Values from experiment

Be2C by measurement -> melting point 2127 °C
Nb2O5 (in air) by measurement -> melting point 1487 °C
TbI3 by measurement -> melting point 946 °C
Ga2I4 by measurement -> melting point 221 °C
KHSO4 by measurement -> melting point 214 °C
Na2Mo4O13 by measurement -> melting point 530 °C
Mn3Si (Im-3m, cubic, disordered alpha-Fe type, incongruent) by measurement -> melting point 1075 °C
SrSe (cubic) by measurement -> melting point 1600 °C
NaF by measurement -> melting point 986 °C
Zn2TiO4 (spinel) by measurement -> melting point 1550 °C
N2 (solid) by measurement -> melting point -210.12 °C
Mg2Al4Si5O18 (Cccm, cordierite) by measurement -> melting point 1470 °C
Na4Zr2(SiO4)3 (hexagonal) by measurement -> melting point 1540 °C
Cr23C6 (cubic) by measurement -> melting point 1520 °C
TeI4 (in a sealed tube) by measurement -> melting point 280 °C
ZnGeP2 (polycrystal) by measurement -> melting point 1025 °C
Na2CaSi5O12 (incongruent) by measurement -> melting point 827 °C
UGa3 (Pm-3m, Cu3Au type, incongruent (peritectic decomposition)) by measurement -> melting point 1250 °C
GdVO4 (I41/amd, approximate) by measurement -> melting point 1800 °C
Zn(NO3)2(H2O)4 by measurement -> melting point 48 °C
RuO4 by measurement -> melting point 25.4 °C
AlAs (F-43m, zincblende, 300 K) by measurement -> melting point 1750 °C
Si3H9N by measurement -> melting point -106 °C
Sn (β (white tin)) by measurement -> melting point 231.9 °C